Researchers measured C (graphite, 300 K) and found that its heat capacity is 8.59 J/(mol K).
Researchers measured W (298 K) and found that its heat capacity is 24.32 J/(mol K).
When ThO2 (cubic) is measured, the heat capacity is 66 J/(mol K).
Researchers measured MgF2 (tetragonal) and found that its heat capacity is 65.1 J/(mol K).
Researchers measured Os (298.15 K) and found that its heat capacity is 24.89 J/(mol K).
When Fe (commercially pure iron, 293 K) is measured, the heat capacity is 24.8 J/(mol K).
Researchers measured Ir (Fm-3m, fcc, 298.15 K) and found that its heat capacity is 25.1 J/(mol K).
When FeCl2 (lawrencite, 298 K) is measured, the heat capacity is 76.34 J/(mol K).
When Mo2S3 (298 K) is measured, the heat capacity is 109.3 J/(mol K).
When Th (mean over the temperature range, 273 to 373 K) is measured, the heat capacity is 26.8 J/(mol K).
Researchers measured SrAl2O4 (298 K) and found that its heat capacity is 119.03 J/(mol K).
When MgSiO3 (Pbca, orthoenstatite, from fit to calorimetric data, 298 K) is measured, the heat capacity is 82.2 J/(mol K).
When Sn (white, 298 K) is measured, the heat capacity is 26.99 J/(mol K).
When TiO2 (298 K) is measured, the heat capacity is 56.48 J/(mol K).
Researchers measured SiC (β) and found that its heat capacity is 28.63 J/(mol K).
When Fe3C (300 K) is measured, the heat capacity is 104 J/(mol K).
Researchers measured H3NO3S (298 K) and found that its heat capacity is 129 J/(mol K).
When BaCO3 (298 K) is measured, the heat capacity is 85.35 J/(mol K).
When Al2O3 (ceramic, 99% alumina substrate) is measured, the heat capacity is 78 J/(mol K).
When Pb3O4 (powder) is measured, the heat capacity is 147.2 J/(mol K).
Researchers measured TaC (Fm-3m, B1, stoichiometric, 300 K) and found that its heat capacity is 36.85 J/(mol K).
Researchers measured ZrN (Fm-3m, rock salt) and found that its heat capacity is 39.6 J/(mol K).
Researchers measured C70 (fullerene) and found that its heat capacity is 650 J/(mol K).
Researchers measured Cr (298 K) and found that its heat capacity is 23 J/(mol K).
When U (α, 298 K) is measured, the heat capacity is 27.67 J/(mol K).
Researchers measured Ti (P63/mmc, α (hcp), mean over 0-100 C, 273 to 373 K) and found that its heat capacity is 25.2 J/(mol K).
Researchers measured Cr2K2(SO4)4(H2O)24 (mean over the temperature range, 292 to 324 K) and found that its heat capacity is 1350 J/(mol K).
Researchers measured ZnSO4(H2O) (298 K) and found that its heat capacity is 145.1 J/(mol K).
Researchers measured Pb (Fm-3m, fcc, 298 K) and found that its heat capacity is 26.51 J/(mol K).
Researchers measured Si (film, polycrystalline film (polysilicon)) and found that its heat capacity is 19.9 J/(mol K).
Researchers measured Si (298 K) and found that its heat capacity is 19.85 J/(mol K).
When Nb (293 K) is measured, the heat capacity is 26 J/(mol K).